{"formula": "K0.95Li0.05Ta0.61Nb0.39O3", "source": "experimental", "ferroelectric Curie temperature [°C]": 9.5}
{"formula": "Ba0.5Sr0.5TiO3 (film, perovskite, PLD film on Pt/Si)", "source": "experimental", "ferroelectric Curie temperature [°C]": -79}
{"formula": "Bi0.36Pb0.64Sc0.36Ti0.64O3 (ceramic, perovskite, undoped)", "source": "experimental", "ferroelectric Curie temperature [°C]": 445}
{"formula": "LiTaO3 (lithium niobate type, approximate; depends strongly on Li stoichiometry)", "source": "experimental", "ferroelectric Curie temperature [°C]": 620}
{"formula": "Pb5Ge1.5Si1.5O11 (50% of Ge replaced by Si)", "source": "experimental", "ferroelectric Curie temperature [°C]": 60}
{"formula": "PbNb2O6 (commercial piezoelectric material)", "source": "experimental", "ferroelectric Curie temperature [°C]": 550}
{"formula": "Pb0.79La0.21Ti0.9475O3 (ceramic)", "source": "experimental", "ferroelectric Curie temperature [°C]": 100}
{"formula": "PbTiO3 (film, sputtered 2.1 um film)", "source": "experimental", "ferroelectric Curie temperature [°C]": 540}
{"formula": "(Pb(Ni0.3333Nb0.6667)O3)0.60(PbTiO3)0.40 (perovskite, approximate value, at morphotropic phase boundary composition)", "source": "experimental", "ferroelectric Curie temperature [°C]": 130}
{"formula": "SrBi4Ti4O15 (Aurivillius)", "source": "experimental", "ferroelectric Curie temperature [°C]": 530}
{"formula": "Bi7Ti4NbO21 (ceramic, Bi3TiNbO9-Bi4Ti3O12 intergrowth, upper of two dielectric anomalies)", "source": "experimental", "ferroelectric Curie temperature [°C]": 847}
{"formula": "BaTiO3 (perovskite, cubic-tetragonal transition, approximate)", "source": "experimental", "ferroelectric Curie temperature [°C]": 120}
{"formula": "Pb0.952Ba0.024Sr0.024(Sc0.5Nb0.5)0.16(Mg0.3333Nb0.6667)0.17(Ni0.3333Nb0.6667)0.17Zr0.13Ti0.37O3 (ceramic, perovskite)", "source": "experimental", "ferroelectric Curie temperature [°C]": 153}
{"formula": "KNb0.37Ta0.63O3 (perovskite)", "source": "experimental", "ferroelectric Curie temperature [°C]": 20}
{"formula": "Bi0.47Na0.47Ba0.06TiO3 (film, permittivity peak at 100 kHz, sol-gel film)", "source": "experimental", "ferroelectric Curie temperature [°C]": 243}
{"formula": "Pb0.95Sr0.05Zr0.25Ti0.375Mg0.125Nb0.25O3 (ceramic)", "source": "experimental", "ferroelectric Curie temperature [°C]": 196}